Task: give the experimental result for Co (Fm-3m, fcc (A1)).
Answer: Curie temperature 1140 °C

Task: give the experimental result for Mn0.88Ga0.87Ge1.25 (P4/nmm, film, MnAlGe type).
Answer: Curie temperature 195 °C

Q: What Curie temperature has been measured for Li0.5Fe2.5O4 (spinel, approximate)?
A: 645 °C.

Q: What Curie temperature has been measured for Co65.7Fe4.3Si17B13 (amorphous)?
A: 147 °C.